Measured properties

formula & method & superconducting temperature [K] \\
\hline
La1.75Sr0.25CuO4 & experiment & 24 \\
Nb3Ge (film, approximate, film with significant inherent disorder) & experiment & 23 \\
PtSb (B8_1) & experiment & 2.1 \\
Zr & experiment & 0.59 \\